UAl2 has no band gap: it is a metal. Y3Al5O12 has a band gap of approximately 6.5 eV.